Values from experiment

Q: What monoclinic angle β has been measured for AgSbS2 (miargyrite, 298 K)?
A: 98.63 °.

Q: What monoclinic angle β has been measured for LaNbO4 (M (monoclinic))?
A: 94.4 °.

Q: What monoclinic angle β has been measured for Li4SiO4 (α, 298 K)?
A: 99.058 °.

Q: What monoclinic angle β has been measured for Rb3(AlS2)3(GeS2)7 (monoclinic)?
A: 90.655 °.

Task: give the experimental result for NaCdIn2(PO4)3 (monoclinic).
Answer: monoclinic angle β 115.36 °

Q: What monoclinic angle β has been measured for (UO2)(MoO4)(H2O)4 (umohoite)?
A: 99.1 °.

Task: give the experimental result for Al2(OH)4SO4(H2O)7 (aluminite).
Answer: monoclinic angle β 110.18 °

Q: What monoclinic angle β has been measured for NdCs(PO3)4 (type VI)?
A: 99.72 °.